Values from experiment

composition	magnetic order (lab-measured)
NiO (fcc Ni lattice)	antiferromagnetic
PuPt3 (Pm-3m, AuCu3 type)	antiferromagnetic
UIr (P21, PbBi type, monoclinic)	ferromagnetic
Cr2WO6 (P42/mnm)	antiferromagnetic